Measured properties

composition & method & density [g/cm³] \\
\hline
Gd2SiO5 (monoclinic, Ce-doped) & experiment & 6.71 \\
HI (corrected to 0 K, 0 K) & experiment & 3.58 \\